Experimental results

| composition | bulk plasmon energy [eV], measured |
|---|---|
| MgH2 | 14.2 |
| Si | 17.8 |
| Si (volume loss at small q) | 16.9 |
| Sb | 15.3 |
| Ir (Fm-3m, fcc, low-energy volume plasmon, another lies higher) | 8 |
| Na (sodium metal formed in electron-irradiated NaBr foil) | 5.7 |
| Si | 17.1 |
| Na (film) | 5.83 |
| Cd (most intense loss band, displaced and broadened by interband transitions) | 20 |
| C76 (fullerene solid, pi plasmon only) | 6.1 |
| SiO2 (amorphous) | 23.5 |
| Be (film, maximum of optical loss function) | 19.2 |
| Ge (amorphous, film, evaporated at room temperature) | 15.8 |
| Pd (volume plasmon derived from optical constants) | 7.6 |
| ZnO (from loss function, E parallel to c, along c) | 18.12 |
| Ge (at zero wave vector) | 16.2 |